compound, source, refractive index
"SiO2 (at 589 nm, high quartz, mean index)", experimental, 1.535
"CeO2 (film, approximate value, antireflection coating)", experimental, 2.4